Measured properties

[lab-measured] Zr(HPO4)2(H2O) (α-ZrP, monoclinic layered): monoclinic angle β = 111.38 °
[lab-measured] YTaO4 (powder, M' (monoclinic), Eu-activated phosphor, Li2SO4 flux): monoclinic angle β = 96.45 °
[lab-measured] Na2CuP1.5As0.5O7 (powder, monoclinic, 293 K): monoclinic angle β = 115 °
[lab-measured] OsGe2 (monoclinic): monoclinic angle β = 119.17 °
[lab-measured] Tl5Sb5As8S22 (rebulite): monoclinic angle β = 105.03 °
[lab-measured] S (gamma, monoclinic): monoclinic angle β = 124.98 °
[lab-measured] Mg(UO2)2Si2O7(H2O)6 (sklodowskite): monoclinic angle β = 96 °
[lab-measured] Cs4Th(NCS)8(H2O)2 (monoclinic): monoclinic angle β = 90 °
[lab-measured] Se (α-monoclinic): monoclinic angle β = 90.81 °
[lab-measured] La(OH)2I(H2O): monoclinic angle β = 108.45 °
[lab-measured] NaInSi2O6 (clinopyroxene): monoclinic angle β = 107.23 °
[lab-measured] Sn4.11Bi22.60Se38 (monoclinic): monoclinic angle β = 131.08 °
[lab-measured] Pr2(WO4)3: monoclinic angle β = 109.88 °
[lab-measured] Mn(H2O)6Th(NO3)6(H2O)2: monoclinic angle β = 97 °
[lab-measured] Ca3Co4O9 (misfit-layered monoclinic): monoclinic angle β = 98.14 °
[lab-measured] Y2Si2O7 (yttrialite β): monoclinic angle β = 100.57 °
[lab-measured] K4Ge4Se10 (monoclinic, first modification): monoclinic angle β = 90.6 °
[lab-measured] NiBr2(H2O)6 (CoCl2·6H2O type, monoclinic): monoclinic angle β = 128.83 °
[lab-measured] Pb5(AsO4)3Cl (mimetite, monoclinic): monoclinic angle β = 120 °
[lab-measured] Na2Ni2Cr(PO4)3 (β, alluaudite type): monoclinic angle β = 113.66 °
[lab-measured] Na2CaFe2As2Mo6O28(H2O)15 (sodium betpakdalite): monoclinic angle β = 94.5 °
[lab-measured] Rb2Pt(CN)4Cl0.27(H2O)3 (powder, monoclinic): monoclinic angle β = 107.4 °
[lab-measured] NaNbO3 (monoclinic, pseudocubic subcell, 2a.2b.2c superstructure): monoclinic angle β = 90.72 °
[lab-measured] FeSO4(H2O)4 (rozenite): monoclinic angle β = 90.43 °